Experimental results

Measurements on NdFe12B6 (SrNi12B6 type, metastable) yield a Curie temperature of 230 K. By experiment, one obtains for GdIr2 (Fd-3m, MgCu2 type) a Curie temperature of 88 K. By experiment, one obtains for Y3Fe5O12 (Ir-doped, about 0.0056 Ir per formula unit) a Curie temperature of 559 K. By experiment, one obtains for Ni0.7560Al0.2440 a Curie temperature of 38.2 K. By experiment, one obtains for Tb22Fe66Co12 (amorphous, film, approximate value) a Curie temperature of 500 K. Measurements on CeFe10SiC0.5 (I41/amd, polycrystal, filled BaCd11 type) yield a Curie temperature of 390 K. By experiment, one obtains for AgNpO2(SeO3) (β, onset of magnetic ordering) a Curie temperature of 7 K. Measurements on Fe2F5(H2O)2 (ferrimagnetic ordering, printed as T_N) yield a Curie temperature of 48.5 K.